| composition | elastic constant C33 [GPa], experimental |
|---|---|
| LiGaO2 | 140 |
| La3Ga5.5Ta0.5O14 (langatate) | 261.8 |
| K2Pt(CN)4Br0.3(H2O)3 (zero sound, protonated, tetragonal, 90 K) | 47.2 |
| PbMoO4 | 91.7 |